Measured properties

## LiF (100 K)
Measured results
thermal conductivity: 95 W/(m K)

## SiO2 (amorphous, fused quartz)
Measured results
thermal conductivity: 1.6 W/(m K)

## Be (P63/mmc, polycrystal, hcp α, 99.9% pure, 200 K)
Measured results
thermal conductivity: 330 W/(m K)

## Si3N4 (ceramic, commercial sintered ceramic)
Measured results
thermal conductivity: 25 W/(m K)

## Au (99.999% pure, 83 K)
Measured results
thermal conductivity: 327.97 W/(m K)

## SiO2 (quartz, along c, 303 K)
Measured results
thermal conductivity: 12.5 W/(m K)

## H2O (ice, 173 K)
Measured results
thermal conductivity: 3.9 W/(m K)

## Y2O3 (293 K)
Measured results
thermal conductivity: 14 W/(m K)